Experimental results

NiS2 (Pa-3, vaesite, calculated from X-ray cell) by measurement -> density 4.45 g/cm³